## Pr (298 K)
Experimental results
heat capacity: 27.42 J/(mol K)

## Cd (298 K)
Experimental results
heat capacity: 26 J/(mol K)

## Na8Al6Si6O24Cl2 (sodalite, 298.15 K)
Experimental results
heat capacity: 806.87 J/(mol K)

## Se (P3121, trigonal gray, 300 K)
Experimental results
heat capacity: 25.4 J/(mol K)

## Ca (mean over range, 273 to 293 K)
Experimental results
heat capacity: 24.3 J/(mol K)

## LiH (298.15 K)
Experimental results
heat capacity: 27.9 J/(mol K)

## Be (hcp, 298 K)
Experimental results
heat capacity: 16.4 J/(mol K)

## MnTe (interpolated from measurements, near the magnetic heat capacity maximum, 300 K)
Experimental results
heat capacity: 77.2 J/(mol K)

## Mo2C (hexagonal)
Experimental results
heat capacity: 64.2 J/(mol K)

## Fe7Si8O22(OH)2 (grunerite, 298 K)
Experimental results
heat capacity: 694.3 J/(mol K)

## CuBr2 (298 K)
Experimental results
heat capacity: 75.7 J/(mol K)

## BaF2 (298 K)
Experimental results
heat capacity: 72.2 J/(mol K)